Values from experiment

In the laboratory, K4Sr21Nb54O158 (tetragonal tungsten bronze) shows a ferroelectric Curie temperature of 120 °C.
In the laboratory, PbTiO3 (perovskite, approximate) shows a ferroelectric Curie temperature of 490 °C.
In the laboratory, Pb(Ti0.46Zr0.54)O3 (ceramic, perovskite, rhombohedral) shows a ferroelectric Curie temperature of 370 °C.
In the laboratory, Sr4KLiNb10O30 (tungsten bronze) shows a ferroelectric Curie temperature of 145 °C.
In the laboratory, (K0.45Na0.55)0.96Li0.04NbO3 shows a ferroelectric Curie temperature of 432 °C.
In the laboratory, Tl2Cd2(SO4)3 (cubic I to monoclinic II transition) shows a ferroelectric Curie temperature of -143 °C.
According to lab measurements, Pb3MgNb2O9 (relaxor, quoted as Curie temperature) has a ferroelectric Curie temperature of -15 °C.
According to lab measurements, Ba0.95Ca0.05Ti0.95Zr0.01Sn0.04O3 (ceramic, perovskite) has a ferroelectric Curie temperature of 88 °C.
In the laboratory, PbTiO3 (approximate, from dielectric constant maximum) shows a ferroelectric Curie temperature of 500 °C.
According to lab measurements, BaBi1.8Ce0.2Nb2O9 (ceramic) has a ferroelectric Curie temperature of 330 °C.
According to lab measurements, BaTiO3 (ceramic, approximate) has a ferroelectric Curie temperature of 115 °C.
In the laboratory, Pb0.965Sr0.035(Sc0.04Mg0.0533Ni0.0867Nb0.32Zr0.135Ti0.365)O3 (perovskite, morphotropic phase boundary composition) shows a ferroelectric Curie temperature of 135 °C.